{"formula": "WSi2 (I4/mmm, tetragonal, MoSi2 type, 298 to 1273 K)", "source": "lab-measured", "linear thermal expansion coefficient [10⁻⁶/K]": 8.31}
{"formula": "Fe2Si2O6 (orthoferrosilite, mean from room temperature, along b)", "source": "lab-measured", "linear thermal expansion coefficient [10⁻⁶/K]": 10.9}
{"formula": "C (P63/mmc, graphite, temperature approximate, sign change, in the basal plane, 673 K)", "source": "lab-measured", "linear thermal expansion coefficient [10⁻⁶/K]": 0}
{"formula": "NaTh2(PO4)3 (along [010], 143 to 1323 K)", "source": "lab-measured", "linear thermal expansion coefficient [10⁻⁶/K]": 4}
{"formula": "Nb (273 to 873 K)", "source": "lab-measured", "linear thermal expansion coefficient [10⁻⁶/K]": 7.56}
{"formula": "Al (99.5% commercial purity)", "source": "lab-measured", "linear thermal expansion coefficient [10⁻⁶/K]": 24}
{"formula": "Mg2SiO4 (ceramic, forsterite, sintered insulator ceramic, forsterite as main component)", "source": "lab-measured", "linear thermal expansion coefficient [10⁻⁶/K]": 11}
{"formula": "(Mo0.296Nb0.704)5Si3 (I4/mcm, powder, W5Si3 type, along c, 293 to 773 K)", "source": "lab-measured", "linear thermal expansion coefficient [10⁻⁶/K]": 6.7}
{"formula": "Fe2O3 (hematite, 296 K)", "source": "lab-measured", "linear thermal expansion coefficient [10⁻⁶/K]": 9}
{"formula": "Co (473 to 573 K)", "source": "lab-measured", "linear thermal expansion coefficient [10⁻⁶/K]": 14.4}
{"formula": "Al0.4Zr0.8Mg0.8W3O12 (ceramic, orthorhombic, after complete release of crystal water, 440 to 1173 K)", "source": "lab-measured", "linear thermal expansion coefficient [10⁻⁶/K]": 1.17}
{"formula": "InN (P63mc, wurtzite, along c, 560 K)", "source": "lab-measured", "linear thermal expansion coefficient [10⁻⁶/K]": 3.7}
{"formula": "GaAs (560 to 680 K)", "source": "lab-measured", "linear thermal expansion coefficient [10⁻⁶/K]": 7.44}
{"formula": "Np (Pnma, α, 313 to 513 K)", "source": "lab-measured", "linear thermal expansion coefficient [10⁻⁶/K]": 27.5}
{"formula": "Ho (P63/mmc, hcp, along a, 297 K)", "source": "lab-measured", "linear thermal expansion coefficient [10⁻⁶/K]": 7}
{"formula": "Ti (P63/mmc, hcp, average over directions)", "source": "lab-measured", "linear thermal expansion coefficient [10⁻⁶/K]": 8.3}
{"formula": "CdS (in the basal plane, 600 K)", "source": "lab-measured", "linear thermal expansion coefficient [10⁻⁶/K]": 6.6}
{"formula": "Al2O3 (ceramic, 99.9% Al2O3, 298 to 473 K)", "source": "lab-measured", "linear thermal expansion coefficient [10⁻⁶/K]": 6.5}
{"formula": "BN (ceramic, perpendicular to pressing direction, 2.08 g/cm3, contains 6% B2O3, 348 to 1773 K)", "source": "lab-measured", "linear thermal expansion coefficient [10⁻⁶/K]": 1.8}
{"formula": "Ag (pure, annealed)", "source": "lab-measured", "linear thermal expansion coefficient [10⁻⁶/K]": 19}
{"formula": "Nb (fibre)", "source": "lab-measured", "linear thermal expansion coefficient [10⁻⁶/K]": 8.1}
{"formula": "Sn (β (white tin), 298 K)", "source": "lab-measured", "linear thermal expansion coefficient [10⁻⁶/K]": 20}
{"formula": "Y (in the basal plane, 1050 K)", "source": "lab-measured", "linear thermal expansion coefficient [10⁻⁶/K]": 10.1}
{"formula": "Ti2SC (along a)", "source": "lab-measured", "linear thermal expansion coefficient [10⁻⁶/K]": 8.6}
{"formula": "CaSiO3 (wollastonite, mean linear)", "source": "lab-measured", "linear thermal expansion coefficient [10⁻⁶/K]": 10}
{"formula": "Os (P63/mmc, hcp, 298 to 873 K)", "source": "lab-measured", "linear thermal expansion coefficient [10⁻⁶/K]": 5.57}
{"formula": "HfB2 (along c, 1100 to 1800 K)", "source": "lab-measured", "linear thermal expansion coefficient [10⁻⁶/K]": 6.89}
{"formula": "Ca (Fm-3m, FCC, 298 K)", "source": "lab-measured", "linear thermal expansion coefficient [10⁻⁶/K]": 22.8}
{"formula": "Al (293 to 573 K)", "source": "lab-measured", "linear thermal expansion coefficient [10⁻⁶/K]": 25.4}
{"formula": "Al (99.5% pure, 293 to 373 K)", "source": "lab-measured", "linear thermal expansion coefficient [10⁻⁶/K]": 23.8}
{"formula": "Os (P63/mmc, hcp, in the basal plane)", "source": "lab-measured", "linear thermal expansion coefficient [10⁻⁶/K]": 4.9}
{"formula": "Al (Fm-3m, fcc, 293 to 773 K)", "source": "lab-measured", "linear thermal expansion coefficient [10⁻⁶/K]": 27.4}